Laboratory data

Measurements on Ca3(PO4)2 (α, 298 K) yield a formation enthalpy of -4109.9 kJ/mol.
Measurements on UP2O7 (α, 298 K) yield a formation enthalpy of -2852 kJ/mol.
By experiment, one obtains for MgSeO3(H2O)6 (298.15 K) a formation enthalpy of -2707.2 kJ/mol.
By experiment, one obtains for CaCO3 (α, 298 K) a formation enthalpy of -1208 kJ/mol.
Measurements on NaBH4 yield a formation enthalpy of -191 kJ/mol.
By experiment, one obtains for NaO2 (298 K) a formation enthalpy of -260 kJ/mol.
Measurements on Mo2C (β, hexagonal L'3, 298 K) yield a formation enthalpy of -49 kJ/mol.
Measurements on Sn (gray, 298 K) yield a formation enthalpy of -2.1 kJ/mol.
Measurements on ZrO2 yield a formation enthalpy of -1096.7 kJ/mol.
Measurements on AlCl3(H2O)6 (R-3c, chloraluminite, 298 K) yield a formation enthalpy of -2683 kJ/mol.
Measurements on S (P21/c, β (monoclinic S8), relative to α-S, 298 K) yield a formation enthalpy of 0.33 kJ/mol.
By experiment, one obtains for AgCl (cubic, 293 K) a formation enthalpy of -127 kJ/mol.
Measurements on MgFe2O4 (magnesioferrite, 298 K) yield a formation enthalpy of -1440 kJ/mol.
Measurements on Ce3Te4 yield a formation enthalpy of -1140 kJ/mol.
By experiment, one obtains for Nd(IO3)3 (298.15 K) a formation enthalpy of -1389 kJ/mol.
By experiment, one obtains for Al3Ni (ε) a formation enthalpy of -150.7 kJ/mol.